By experiment, one obtains for Cu3Sn (ε, 298 K) a formation enthalpy of -31 kJ/mol.

Measurements on Al2Si2O5(OH)4 (dickite) yield a formation enthalpy of -4100 kJ/mol.

Measurements on Tl2O (298 K) yield a formation enthalpy of -167 kJ/mol.

Measurements on Mn4N (298 K) yield a formation enthalpy of -129 kJ/mol.

By experiment, one obtains for AlNi3 (α′) a formation enthalpy of -151 kJ/mol.

Measurements on RbO2 (I4/mmm, tetragonal CaC2 type, 298 K) yield a formation enthalpy of -264 kJ/mol.

By experiment, one obtains for Zr2Si (298 K) a formation enthalpy of -208 kJ/mol.

By experiment, one obtains for CsBr (298 K) a formation enthalpy of -395 kJ/mol.

By experiment, one obtains for Na2C2 (298 K) a formation enthalpy of 17 kJ/mol.

Measurements on FeS2 (Pnnm, marcasite, 298.15 K) yield a formation enthalpy of -169 kJ/mol.

Measurements on C8Cs yield a formation enthalpy of -83 kJ/mol.

By experiment, one obtains for SiO2 a formation enthalpy of -911 kJ/mol.

By experiment, one obtains for NaBH4 (I) a formation enthalpy of -183 kJ/mol.

By experiment, one obtains for Fe3Al2Si3O12 (Ia-3d, almandine, 298 K) a formation enthalpy of -5250 kJ/mol.

By experiment, one obtains for CaH2 (orthorhombic) a formation enthalpy of -175 kJ/mol.

By experiment, one obtains for Ag2CO3 (298 K) a formation enthalpy of -506 kJ/mol.